Experimental results

According to lab measurements, UO2TeO3 (Pbcm, schmitterite, X-ray density from cell) has a density of 6.9 g/cm³.

In the laboratory, SmCl3(H2O)6 shows a density of 2.4 g/cm³.

In the laboratory, CdTe (F-43m) shows a density of 5.9 g/cm³.

According to lab measurements, P (white (yellow) phosphorus, 293 K) has a density of 1.8 g/cm³.

In the laboratory, Be3Al2Si6O18 (beryl, flux-grown synthetic emerald, Cr-doped) shows a density of 2.7 g/cm³.

According to lab measurements, CsI (Na-activated phosphor) has a density of 4.5 g/cm³.

According to lab measurements, Ta6Br15 has a density of 6.3 g/cm³.

In the laboratory, FeSO4(H2O)7 (melanterite, specific gravity of mineral, 298 K) shows a density of 1.9 g/cm³.

According to lab measurements, FeAl2(PO4)2(OH)3(H2O)7 (sigloite) has a density of 2.4 g/cm³.

According to lab measurements, NdS (Fm-3m, NaCl type) has a density of 6.4 g/cm³.

In the laboratory, Al4C3 (R-3m, D71) shows a density of 3 g/cm³.

In the laboratory, Pu (given as specific gravity) shows a density of 20 g/cm³.

According to lab measurements, Cu2GeS3 (monoclinic, calculated from X-ray cell) has a density of 4.4 g/cm³.

According to lab measurements, ZnS (hexagonal (alpha-ZnS)) has a density of 4.1 g/cm³.

In the laboratory, Ag2Se (high-naumannite (cubic), 443 K) shows a density of 7.9 g/cm³.

In the laboratory, S4N2 shows a density of 2.2 g/cm³.

According to lab measurements, Cr (291 K) has a density of 7.2 g/cm³.

In the laboratory, Fe7Si8O22(OH)2 (C2/m, grunerite) shows a density of 3.5 g/cm³.

According to lab measurements, Y3Al5O12 (garnet, from specific gravity) has a density of 4.5 g/cm³.

In the laboratory, AlP (cubic, 300 K) shows a density of 2.4 g/cm³.

According to lab measurements, NpCl3 (given as specific gravity) has a density of 5.6 g/cm³.

According to lab measurements, Cu2ZnSiS4 (orthorhombic) has a density of 3.9 g/cm³.

In the laboratory, KBr (cubic) shows a density of 2.8 g/cm³.

According to lab measurements, BaFe12O19 (magnetoplumbite, M-type) has a density of 5.3 g/cm³.